Measured properties

| formula | static permittivity, lab-measured |
|---|---|
| Pb(Zn0.307Nb0.613Ti0.08)O3 (along [001]) | 5000 |
| Pb(Zn0.3333Nb0.6667)0.92Ti0.08O3 ([001]C-poled, free (constant stress), along c) | 7700 |
| (Bi0.5Na0.5TiO3)0.94(BaTiO3)0.06 (at 1 kHz) | 826 |
| KSr2Nb5O15 (polydomain, at 15 kHz, 11 mol% K2O, 40 SrO, 49 Nb2O5, along c, 295 K) | 900 |
| Si3N4 (amorphous, film, at 0.1 to 50 kHz) | 5.5 |
| SiO2 (amorphous, fused silica, 291 K) | 3.5 |
| Ba3Nd3Ti5Ta5O30 (ceramic, tungsten bronze, at 1 MHz, 298 K) | 110 |
| Ba0.56Sr0.44TiO3 (film, at 1 MHz, MIS diode on oxidised Si) | 220 |
| LiTaO3 | 54 |
| Ba0.9Ca0.1Fe0.5Nb0.5O3 (ceramic, at 6.8 GHz) | 52.1 |
| NaBrO3 (constant stress, at 1 kHz, 298 K) | 5.7 |
| Ti0.5Si0.5O2 (film, sol-gel film calcined at 600 C, 0.5 kHz to 13 MHz, approximate) | 23 |